Measured properties

According to lab measurements, Ba2NaNb5O15 (at 633 nm, r33, unclamped (low frequency)) has a Pockels coefficient of 48 pm/V.
According to lab measurements, Pb(Zn0.3333Nb0.6667)0.88Ti0.12O3 (tetragonal 4mm, r13) has a Pockels coefficient of 7 pm/V.
According to lab measurements, LiNbO3 (at 633 nm, r13, congruent composition) has a Pockels coefficient of 10 pm/V.
According to lab measurements, ZnSe (at 10600 nm, r14, from measured n^3 r14 with n = 2.42) has a Pockels coefficient of 1.8 pm/V.
In the laboratory, CdS (at 10600 nm, hexagonal 6mm, r51, unclamped) shows a Pockels coefficient of 1.7 pm/V.
In the laboratory, CdTe (r41, unclamped (low frequency), 298 K) shows a Pockels coefficient of 6.8 pm/V.
In the laboratory, KNbO3 (at 632.8 nm, r23, clamped, 298 K) shows a Pockels coefficient of 7.1 pm/V.
According to lab measurements, Bi12GeO20 (at 632.8 nm, r41) has a Pockels coefficient of 3.67 pm/V.